Task: give the experimental result for In2SnTe4 (incongruent).
Answer: melting point 610 °C

Q: What melting point has been measured for Hg2Cl2 (I4/mmm, calomel)?
A: 525 °C.

Task: give the experimental result for KReO4.
Answer: melting point 552 °C

Task: give the experimental result for BeO (ceramic, hexagonal).
Answer: melting point 2520 °C

Q: What melting point has been measured for CaSO4?
A: 1450 °C.

Q: What melting point has been measured for Li2Si?
A: 760 °C.

Q: What melting point has been measured for TiAu (Pm-3m, γ (CsCl type), congruent)?
A: 1490 °C.

Task: give the experimental result for MoCl5 (monoclinic).
Answer: melting point 194 °C

Task: give the experimental result for B2O3.
Answer: melting point 449 °C

Task: give the experimental result for Mo2C (β, L'3).
Answer: melting point 2520 °C

Task: give the experimental result for Rb2SeO3(Rb2SeO4)3.
Answer: melting point 990 °C

Task: give the experimental result for K3CrCl6.
Answer: melting point 835 °C

Q: What melting point has been measured for CsCl?
A: 648 °C.

Q: What melting point has been measured for BeF2?
A: 550 °C.

Task: give the experimental result for NiAl3 (incongruent).
Answer: melting point 854 °C

Task: give the experimental result for TiBe2 (Fd-3m, C15 Laves, incongruent, peritectic, ±50 °C).
Answer: melting point 1350 °C

Task: give the experimental result for ZnSe.
Answer: melting point 1520 °C

Task: give the experimental result for Y2O3.
Answer: melting point 2460 °C

Q: What melting point has been measured for Ta?
A: 3020 °C.

Task: give the experimental result for MnO (Fm-3m, rock-salt).
Answer: melting point 1780 °C

Task: give the experimental result for BeO (wurtzite).
Answer: melting point 2530 °C

Q: What melting point has been measured for N2O5 (solid, sublimes at 32.5 C at 1 atm)?
A: 41 °C.

Task: give the experimental result for Ar (solid, at 1 atm).
Answer: melting point -190 °C

Q: What melting point has been measured for CdCl2?
A: 564 °C.

Task: give the experimental result for Na2CrO4(H2O)10 (incongruent).
Answer: melting point 20 °C

Task: give the experimental result for Zn3(PO4)2 (P21/c, β).
Answer: melting point 1060 °C

Q: What melting point has been measured for PbIn2S4 (congruent)?
A: 895 °C.

Q: What melting point has been measured for Mg3V4O13?
A: 760 °C.

Task: give the experimental result for Na2C2 (approximate).
Answer: melting point 700 °C

Task: give the experimental result for NH4AlCl4.
Answer: melting point 303 °C

Task: give the experimental result for NaBO2(OH)2(H2O)3.
Answer: melting point 63 °C

Task: give the experimental result for Ni (99.87% pure).
Answer: melting point 1450 °C